Reported measurements

| compound | density [g/cm³], lab-measured |
|---|---|
| U3O7 (γ) | 11.36 |
| TiO2 (I41/amd, anatase) | 3.89 |
| AlH3 | 1.42 |
| CuS (covellite, from specific gravity) | 4.68 |
| SiC (α, 17-layer) | 3.21 |
| Sr6Ta2O11 (face-centered cubic) | 6.088 |
| Ca5Ge3 (I4/mcm, Cr5B3 type) | 3.16 |
| RbI (300 K) | 3.551 |
| Mg2Sn (Fm-3m, antifluorite) | 3.6 |
| Mg7(SiO4)3F2 (humite) | 3.2 |
| PbFe6(SO4)4(OH)12 (plumbojarosite) | 3.63 |
| NH2OHHCl (monoclinic, 290 K) | 1.67 |
| Gd2O3 | 7.47 |
| Si (1673 K) | 2.286 |
| Ag0.5Pb1.75GeSeS3 (cubic, calculated from X-ray cell) | 6.221 |
| CoSO4(H2O)7 | 2 |
| Pd40Cu30Ni10P20 (amorphous, structurally relaxed mold-cast rod) | 9.28 |
| FeS2 (Pa-3, pyrite) | 5.1 |
| MnO2 (polianite) | 4.9 |
| WI4 (288 to 298 K) | 5.2 |
| K2Sn(NH2)6 (R-3m, powder) | 2.15 |
| Pb2Mn2Si2O9 (Pbcn, kentrolite, synthetic, X-ray density) | 6.27 |
| Sn (I41/amd, tetragonal, calculated from X-ray cell) | 7.286 |
| Li3Fe(MoO4)3 (Pnma, directly measured density) | 3.97 |